Experiments find that Rb has a work function of 2.19 eV.